Researchers measured In0.77Tl0.23 (fct martensite, low-temperature phase, face-centred tetragonal cell) and found that its unit cell is a = 4.692 Å, c = 4.845 Å.

Researchers measured OsSi2 (monoclinic, OsGe2 type) and found that its unit cell is a = 8.77 Å, b = 3 Å, c = 7.38 Å.

When K0.73Na0.27AlSiO4 (tetrakalsilite, hexagonal, composition approximate, about 25 wt% NaAlSiO4) is measured, the unit cell is a = 20.5 Å, c = 8.5 Å.

When LaFe0.67Ge1.33 (P6/mmm, AlB2 type) is measured, the unit cell is a = 4.223 Å, c = 4.316 Å.

When RhY (Pm-3m, CsCl type, 298 K) is measured, the unit cell is a = 3.41 Å.

Researchers measured CuBiS2 (emplectite) and found that its unit cell is a = 6.125 Å, b = 14.512 Å, c = 3.89 Å.

When Dy3Ni7B2 (P63/mmc, 298 K) is measured, the unit cell is c = 14.331 Å.

When Be (hexagonal) is measured, the unit cell is a = 2.285 Å, c = 3.585 Å.

When HgSO4 (orthorhombic) is measured, the unit cell is a = 4.817 Å, b = 6.577 Å, c = 4.783 Å.

Researchers measured SmCO3 (orthorhombic) and found that its unit cell is a = 8.58 Å, b = 5.97 Å, c = 5.09 Å.

When N2H6TcF6 (cubic) is measured, the unit cell is a = 10.48 Å.

Researchers measured Zr3Fe (orthorhombic) and found that its unit cell is a = 3.32 Å, b = 10.99 Å, c = 8.81 Å.

Researchers measured Cu5FeS4 (bornite, cubic, metastable) and found that its unit cell is a = 10.94 Å.

Researchers measured GdScO3 (orthorhombic) and found that its unit cell is a = 5.487 Å, b = 5.756 Å, c = 7.925 Å.

When Ni49.7Mn24.3Ga26.0 (298 K) is measured, the unit cell is a = 5.84 Å.

When HgBa2Ca4Cu5O12 (Hg-1245, oxygen-doped, O12+delta) is measured, the unit cell is a = 3.85 Å, c = 22.126 Å.